Values from experiment

compound & method & melting point [°C] \\
\hline
Na2S2O3(H2O)5 (metastable melting) & experiment & 48 \\
In2Se3 (maximum melting point, slightly off stoichiometry) & experiment & 888 \\
Nd (bcc) & experiment & 1020 \\
YVO4 (Nd-doped laser crystal) & experiment & 1790 \\
PuAl2 (congruent) & experiment & 1540 \\
AlNbCr (P63/mmc, solidus, approximate) & experiment & 1580 \\
Tb2O3 (cubic) & experiment & 2410 \\
ThBe13 (approximate) & experiment & 1930 \\